compound, source, density [g/cm³]
"ThO2 (ceramic, typical dense refractory, porosity 0-5%)", measured, 10
"Cu2As2O7(H2O)3 (geminite, calculated from X-ray cell)", measured, 3.7
C (fcc), measured, 3.5
"CdMoTeO6 (orthorhombic, calculated from X-ray cell)", measured, 5.6
Rh3Pb2S2 (rhodplumsite), measured, 9.8
"Ba(NO2)2(H2O) (hexagonal, 298 K)", measured, 3.2
"Hg3Te2BrI (monoclinic, calculated from lattice parameters)", measured, 7.6
"CoBr2 (hexagonal close-packed, 298 K)", measured, 4.9
CoAl (given as specific gravity), measured, 6
"BaCeF6 (hexagonal, experimental density)", measured, 5.7
"NaMnSi2O6 (C2/c, namansilite (pyroxene))", measured, 3.6
Fe2TiO4, measured, 4.8